Measured properties

By experiment, one obtains for NH4LiSO4 (II, 285.15 K) an elastic constant C66 of 16 GPa.
By experiment, one obtains for SiO2 (quartz, average of three determinations, natural quartz, constant field, IRE 1945 axes) an elastic constant C66 of 40.1 GPa.
Measurements on Ti (73 K) yield an elastic constant C66 of 43.9 GPa.
By experiment, one obtains for Ni80P20 (amorphous, film, electroless film, transversely isotropic, axis 3 = growth direction, 303 K) an elastic constant C66 of 38.3 GPa.
Measurements on (NH4)2BeF4 (290 K) yield an elastic constant C66 of 8.67 GPa.
By experiment, one obtains for Na0.44Ca0.56Al1.56Si2.44O8 (plagioclase, natural An56, finely twinned, treated as monoclinic, X=a Y=b Z=c*) an elastic constant C66 of 37.6 GPa.
Measurements on KAlSi3O8 (microcline, treated as monoclinic, 298 K) yield an elastic constant C66 of 36 GPa.
Measurements on HoNi2B2C (77 K) yield an elastic constant C66 of 151.5 GPa.
Measurements on Tl (hexagonal, 298 K) yield an elastic constant C66 of 2.7 GPa.
By experiment, one obtains for Ru (P63/mmc, hcp, 573 K) an elastic constant C66 of 178.2 GPa.
By experiment, one obtains for KMg3AlSi3O10(OH)2 (phlogopite, natural crystal, monoclinic treated as hexagonal, 298 K) an elastic constant C66 of 73.6 GPa.
Measurements on CaMoO4 yield an elastic constant C66 of 45 GPa.
Measurements on MgSiO3 (perovskite) yield an elastic constant C66 of 147 GPa.
By experiment, one obtains for NH4H2PO4 (tetragonal, 293 K) an elastic constant C66 of 6.1 GPa.
By experiment, one obtains for ZrSiO4 (zircon) an elastic constant C66 of 48.5 GPa.
By experiment, one obtains for PbMoO4 (tetragonal, 298 K) an elastic constant C66 of 33.7 GPa.